Experimental results

compound & method & bulk modulus [GPa] \\
\hline
Mn3Al2Si3O12 (spessartine, 298 K) & experiment & 174 \\
Al2O3 (adiabatic, 1800 K) & experiment & 221.8 \\
BeO (hexagonal, from single-crystal elastic constants) & experiment & 224.4 \\
Pb0.9895Tl0.0105 (from single-crystal elastic constants, 77 K) & experiment & 47.7 \\